Measured properties

LiGaO2 (d32) was studied experimentally, and its second-harmonic coefficient equals -0.14 pm/V.

As measured, SrBaNb4O12 (at 1060 nm, tetragonal 4mm, d31) is found to have a second-harmonic coefficient of 5.9 pm/V.

LiTaO3 (d33, for mid-IR use) was studied experimentally, and its second-harmonic coefficient equals 10.7 pm/V.

CsB3O5 (d14) was studied experimentally, and its second-harmonic coefficient equals 1.17 pm/V.

As measured, ZnTe (at 1058 nm, cubic, class -43m, d36) is found to have a second-harmonic coefficient of 89.6 pm/V.

CdGeAs2 (I-42d, chalcopyrite, d14) was studied experimentally, and its second-harmonic coefficient equals 236 pm/V.

As measured, LiB3O5 (d15) is found to have a second-harmonic coefficient of 0.71 pm/V.

LiTaO3 (at 1058.2 nm, d22) was studied experimentally, and its second-harmonic coefficient equals 2.08 pm/V.

As measured, MgBaF4 (at 1064.2 nm, d31, sign undetermined, measured relative to KDP) is found to have a second-harmonic coefficient of 0.022 pm/V.

As measured, KNbO3 (at 1064 nm, d322 (d32)) is found to have a second-harmonic coefficient of 13.1 pm/V.

As measured, RbH2PO4 (at 1064.2 nm, tetragonal, d36) is found to have a second-harmonic coefficient of 0.41 pm/V.

As measured, Ba2NaNb5O15 (d31) is found to have a second-harmonic coefficient of 13.1 pm/V.

As measured, Ba2NaNb5O15 (at 1064.2 nm, d31, point group mm2) is found to have a second-harmonic coefficient of -12.8 pm/V.

RbH2AsO4 (at 694 nm, tetragonal, d36) was studied experimentally, and its second-harmonic coefficient equals 0.44 pm/V.

As measured, AgGaS2 (I-42d, chalcopyrite, d36) is found to have a second-harmonic coefficient of 13 pm/V.

As measured, CuCl (F-43m, at 1064 nm, zincblende, d14) is found to have a second-harmonic coefficient of -6.08 pm/V.

Ba2NaNb5O15 (at 1064 nm, d33, measured relative to quartz d11) was studied experimentally, and its second-harmonic coefficient equals 16.5 pm/V.

As measured, RbTiOAsO4 (mm2, d31, fundamental 1064 nm where available) is found to have a second-harmonic coefficient of 2.2 pm/V.

ZnGeP2 (I-42d, chalcopyrite, d36) was studied experimentally, and its second-harmonic coefficient equals 75 pm/V.

As measured, K3Li2Nb5O15 (at 1064.2 nm, tetragonal, d31) is found to have a second-harmonic coefficient of 6.18 pm/V.

As measured, MgBaF4 (at 1060 nm, d31) is found to have a second-harmonic coefficient of 0.0248 pm/V.

LiB3O5 (d33) was studied experimentally, and its second-harmonic coefficient equals 0.052 pm/V.

As measured, Ba2NaNb5O15 (at 1064 nm, d31, measured relative to quartz d11) is found to have a second-harmonic coefficient of 12 pm/V.

LiNbO3 (d22) was studied experimentally, and its second-harmonic coefficient equals 2.45 pm/V.

As measured, LiInS2 (d31, for mid-IR use) is found to have a second-harmonic coefficient of 7.2 pm/V.

As measured, Ba2NaNb5O15 (at 1064.2 nm, d24, point group mm2) is found to have a second-harmonic coefficient of -12.8 pm/V.

As measured, LiNbO3 (at 1064 nm, d33, absolute value, doped 5 mol% MgO) is found to have a second-harmonic coefficient of 25 pm/V.

AlPO4 (at 1058.2 nm, trigonal, d14, approximate) was studied experimentally, and its second-harmonic coefficient equals 0.009 pm/V.

As measured, ZnO (P63mc, zincite, d15) is found to have a second-harmonic coefficient of 1.8 pm/V.